Laboratory data

According to lab measurements, Fe (polycrystal, annealed, commercial purity) has a bulk modulus of 170 GPa.
In the laboratory, Al (extrapolated to 0 K, 0 K) shows a bulk modulus of 78 GPa.
According to lab measurements, MgO (adiabatic, 300 K) has a bulk modulus of 163.9 GPa.
According to lab measurements, NaNO3 (R-3c, nitratine, adiabatic, 298 K) has a bulk modulus of 28.2 GPa.
In the laboratory, NaCl0.37Br0.63 (Fm-3m, rock salt, adiabatic, 300 K) shows a bulk modulus of 21.99 GPa.
In the laboratory, LiF (300 K) shows a bulk modulus of 70 GPa.
In the laboratory, B4C (ceramic) shows a bulk modulus of 230 GPa.
According to lab measurements, Pb0.9983Tl0.0017 (from single-crystal elastic constants, 77 K) has a bulk modulus of 47.9 GPa.
According to lab measurements, Pb0.9499Tl0.0501 (from single-crystal elastic constants, 200 K) has a bulk modulus of 45 GPa.
In the laboratory, S shows a bulk modulus of 17.8 GPa.
According to lab measurements, K0.7Na0.3AlSi3O8 (hollandite-II, isothermal, high-pressure phase extrapolated to zero pressure, K'=4 and V0=237.01 A3 fixed, 300 K) has a bulk modulus of 184 GPa.
In the laboratory, Ti2AlC shows a bulk modulus of 144 GPa.